Researchers measured Mn15Si26 (tetragonal) and found that its unit cell is a = 5.531 Å, c = 65.311 Å.

Researchers measured Ag2BaSnS4 (orthorhombic) and found that its unit cell is b = 7.122 Å.

When Ta (bcc) is measured, the unit cell is a = 3.304 Å.

Researchers measured Ba8Ti3Nb4O24 (P63/mcm, 8H perovskite) and found that its unit cell is a = 10.068 Å, c = 18.917 Å.